formula	electron mobility (lab-measured) [cm²/(V s)]
C (Fd-3m, diamond, doping 1e16 cm-3)	1900
GaAs (film, undoped n-type epitaxial layer, AsH3 vapour-phase growth, highest value, 300 K)	7900
PbS	610
ZnO (film, hexagonal, 0.6% B doped, n-type, spray-pyrolysed polycrystalline film, Hall, 298 K)	20.11
KBr	12.5
PbTe (4 K)	5000000
InN (film, 6e+20 carriers per cm³, n-type, cathodically sputtered on fused quartz)	2
InSb (F-43m, zincblende)	57000